Laboratory data

PtP2 (pyrite type, 298 K) by measurement -> density 9.2 g/cm³